| Material | Band gap (eV) |
|---|---|
| SrAlSi | 0 |
| ThAl3 | 0 |
| LiAlB14 | 1.82 |
| LuAl3 | 0 |